Values from experiment

formula & method & Pockels coefficient [pm/V] \\
\hline
CdS (greenockite, r13, clamped) & experiment & 1.1 \\
RbTiOPO4 (orthorhombic, r51, unclamped) & experiment & -7.6 \\
ZnO (P63mc, at 396 nm, zincite, r51, unclamped) & experiment & -3.1 \\
(NH4)2SO4 (r_c, point group mm2 phase) & experiment & 0.4 \\